Reported measurements

NiF2 (P42/mnm, rutile, adiabatic, Hill average from single-crystal elastic constants, 300 K) by measurement -> bulk modulus 121 GPa
MgSiO3 (Pbcn, protoenstatite) by measurement -> bulk modulus 112 GPa